Q: What density has been measured for Ce (P63/mmc, α, hcp, calculated from cell dimensions)?
A: 6.8 g/cm³.

Q: What density has been measured for Na6Mg2(SO4)(CO3)4 (Fd-3, tychite)?
A: 2.6 g/cm³.

Task: give the experimental result for Zn4(Si2O7)(OH)2(H2O) (hemimorphite).
Answer: density 3.5 g/cm³

Q: What density has been measured for Cu2ZnGeS4 (tetragonal, from lattice parameters)?
A: 4.4 g/cm³.

Q: What density has been measured for MoB2?
A: 8 g/cm³.

Q: What density has been measured for Cu3AsS4 (Pmn21, enargite)?
A: 4.5 g/cm³.

Q: What density has been measured for SiC (film, β, pyrolytic coating, 0% porosity)?
A: 3.2 g/cm³.

Task: give the experimental result for ZnS (cubic, 298 K).
Answer: density 4.1 g/cm³

Task: give the experimental result for P (higher of two allotrope values, 293 K).
Answer: density 2.3 g/cm³

Q: What density has been measured for Mg2SnO4 (Fd-3m, spinel)?
A: 4.9 g/cm³.

Task: give the experimental result for Ta3B2 (P4/mbm, D5a).
Answer: density 15 g/cm³

Q: What density has been measured for GdSi2 (orthorhombic)?
A: 6.4 g/cm³.

Q: What density has been measured for HgSe (300 K)?
A: 8.2 g/cm³.

Q: What density has been measured for KNO3 (niter, orthorhombic, 299 K)?
A: 2.1 g/cm³.

Q: What density has been measured for Sr2PrSbO6 (tetragonal)?
A: 6 g/cm³.

Q: What density has been measured for UB4 (tetragonal, theoretical density)?
A: 9.4 g/cm³.